Measured properties

## Fe2O3 (R-3c, haematite)
Measured results
elastic constant C14: -12.5 GPa